Measured properties

[experimental] BeO (polycrystal, polycrystal average from single-crystal data, 293 K): shear modulus = 165 GPa
[experimental] MgAl2O4 (polycrystal, cubic, isotropic average from single-crystal data, 293 K): shear modulus = 107 GPa
[experimental] V (293 K): shear modulus = 52.8 GPa
[experimental] Cd: shear modulus = 25.1 GPa
[experimental] Fe2SiO4 (Pnma, fayalite (olivine), aggregate average from single-crystal data): shear modulus = 51.2 GPa
[experimental] Ce (Fm-3m, γ, fcc, 300 K): shear modulus = 13.5 GPa
[experimental] Fe0.95O (wustite, isotropic average from single-crystal constants): shear modulus = 46.8 GPa
[experimental] Pt0.749Rh0.251 (polycrystal, wire, 883 K): shear modulus = 54.3 GPa